Values from experiment

[measured] Gd3Sc2Ga3O12 (Ia-3d, (111) face, garnet, Nd, Cr doped): Vickers hardness = 1250 kgf/mm²